When Mo is measured, the work function is 4.29 eV.
Researchers measured W2C and found that its work function is 3.8 eV.